Laboratory data

| formula | refractive index, measured |
|---|---|
| CaF2 (Fm-3m, at 404.66 nm, fluorite, synthetic crystal) | 1.4415 |
| GaAs (at 5000 nm) | 3.2975 |
| TeO2 (at 630 nm, anomalous Bragg diffraction geometry) | 2.26 |
| Mg3(BO3)2 (at 589 nm, kotoite, natural, Hol Kol, greatest principal value) | 1.673 |
| Fe(UO2)2(AsO4)2(H2O)8 (at 589 nm, metakahlerite, tetragonal) | 1.643 |
| Na2HAsO4(H2O)7 (single listed value) | 1.4658 |
| ZnS (visible to near-IR) | 2.35 |
| CsHo(SO4)2(H2O)4 (P21/c, at 665 nm, middle principal value) | 1.544 |
| BaHPO4 (at 589 nm, middle principal value) | 1.63 |
| NH4Cl (cubic, 293 K) | 1.64 |
| Ca2B5O8(OH)2Cl (at 589 nm, parahilgardite, greatest principal value) | 1.664 |
| BeCaF4 (at 589 nm, greatest principal value) | 1.393 |